[measured] Tl (β, bcc, for Tl-Tl, 535 K): bond length = 3.4 Å
[measured] Pb3(PO4)2 (C2/c, low-temperature monoclinic, shortest Pb(2)-O, for Pb-O): bond length = 2.3 Å
[measured] YB4 (P4/mbm, UB4 type, B(2)-B(3), pair to octahedron, for B-B): bond length = 1.7 Å
[measured] NaCa2Al5Si5O20(H2O)6 (Pnna, thomsonite, mean over tetrahedron, Al1 site, for Al-O): bond length = 1.7 Å
[measured] BN (h-BN, for B-N): bond length = 1.4 Å
[measured] VOSO4(H2O)5 (short vanadyl V=O bond, for V-O): bond length = 1.6 Å
[measured] (NH4)2CrO4 (Pm, shorter of two distances, for Cr-O): bond length = 1.6 Å
[measured] Na2S2 (β, Li2O2 type, hP8, Na(2) in trigonal prism of S, for Na-S): bond length = 2.8 Å
[measured] (NH4)2CuCl4 (distorted K2NiF4 type, four short bonds of distorted octahedron, for Cu-Cl): bond length = 2.3 Å
[measured] Mo6Te8 (R-3, Chevrel phase, average of four intracluster distances, for Mo-Te): bond length = 2.7 Å
[measured] NH4IO3 (Pna21, III, shortest of three I-O bonds, for I-O, 298 K): bond length = 1.8 Å
[measured] NpO2 (CaF2 type, for Np-O): bond length = 2.4 Å
[measured] OsO2 (rutile type, four of the six M-X bonds, for Os-O): bond length = 2 Å
[measured] Yb (for Yb-Yb): bond length = 3.9 Å
[measured] W (Pm-3n, β-W (A15), W(II)-W(II), from average lattice constant, for W-W, 298 K): bond length = 2.5 Å
[measured] YBa2Cu3O7.3 (P4/mmm, ceramic, tetragonal, Ba-O(1), fully occupied O site, for Ba-O, 298 K): bond length = 2.8 Å
[measured] GeTe (rhombohedral α, short bond of split octahedron, for Ge-Te): bond length = 2.8 Å
[measured] SO3 (β (asbestos), terminal oxygen, for S-O): bond length = 1.4 Å
[measured] CuN3 (tetragonal, within azide ion, for N-N): bond length = 1.2 Å
[measured] AgI (ZnS type, for Ag-I): bond length = 2.8 Å
[measured] Al2SiO4F1.8(OH)0.2 (triclinic topaz, mean of first of four non-equivalent SiO4 tetrahedra, for Si-O): bond length = 1.6 Å
[measured] Mg0.3Fe0.7SiO3 (ferrohypersthene (orthopyroxene), mean of 7 bonds, M2 site, for Fe-O): bond length = 2.3 Å
[measured] NaPN2 (I-42d, chalcopyrite, for P-N): bond length = 1.6 Å
[measured] K3B3O6 (longer of two B-O distances in B3O6 ring ion, for B-O): bond length = 1.4 Å